Experimental results

ZnGeP2 (at 1064 nm, in the basal plane) by measurement -> refractive index 3.2324
Al (at 886 nm) by measurement -> refractive index 2.237
PbSbO2Cl (Cmcm, at 671 nm, nadorite, Li light, Harstig mine sample, middle principal value) by measurement -> refractive index 2.34
NH4Ce(SO4)2 (at 589 nm, prepared at 150 C in concentrated H2SO4, least principal value) by measurement -> refractive index 1.609
AlPO4(H2O)2 (at 589 nm, variscite) by measurement -> refractive index 1.571
SiO2 (at 2000 nm, crystalline, along c) by measurement -> refractive index 1.53
CdS (at 515 nm, hexagonal, 6mm, in the basal plane) by measurement -> refractive index 2.743
Ca2Mn(PO4)2(H2O)2 (P-1, at 589 nm, fairfieldite, middle principal value) by measurement -> refractive index 1.644
KH2PO4 (at 546.1 nm, approximate value, in the basal plane, 298 K) by measurement -> refractive index 1.51
AlPO4 (at 632.8 nm, α, in the basal plane) by measurement -> refractive index 1.521
Mn3O4 (hausmannite, lithium light, along c) by measurement -> refractive index 2.15
Gd2SiO5 (doped with 0.5% Ce) by measurement -> refractive index 1.85
W (at 476.9 nm) by measurement -> refractive index 3.34
CeSF (at 589 nm, middle principal value) by measurement -> refractive index 2.03
Ce2(SO4)3(H2O)2 (at 589 nm, β, middle principal value) by measurement -> refractive index 1.653
NaAlSi3O8 (at 589 nm, albite (low), greatest principal value) by measurement -> refractive index 1.538